Laboratory data

composition & method & hole mobility [cm²/(V s)] \\
\hline
LaCuOS (film, epitaxial, Mg-doped, p-type, Hall) & experiment & 0.2 \\
CdTe (F-43m, zincblende, 300 K) & experiment & 75 \\
ZnTe (highest experimental value, Hall, 77 K) & experiment & 900 \\
InSb (3e14 to 1e15 carriers per cm3, Hall, 78 K) & experiment & 10000 \\